AsOsZr is metallic, so its band gap is 0 eV.

CeOs2 is a metal, with no band gap.

OsNb3 is a metal, with no band gap.

ThOs3B2 is a metallic conductor, and has no band gap.

Cr3Os has no band gap: it is a metal.

CeOs4P12 (E_g = 0.3 eV) is a narrow-gap material.